compound	static permittivity (lab-measured)
ZnO (hexagonal, constant stress, along c)	12.64
GaAs	13.23
CaWO4 (I41/a, along c)	9.7
H2O (ice, 91 K)	3
Pb0.5Ca0.5Fe0.5Nb0.5O3 (ceramic, perovskite, at microwave frequencies)	104
ZnO (bulk material, 300 K)	9
BaNd2Ti5O14 (ceramic, microwave, about 4 GHz)	82.9
BaTiO3 (ceramic, tetragonal, coarse-grained, approximate)	1400
NiO	11.7
BaTiO3 (ceramic, perovskite, poled, constant stress, along poling axis)	1900
NbO2 (I41/a, low-temperature tetragonal, along c, 298 K)	17.5
SrTiO3 (298 K)	277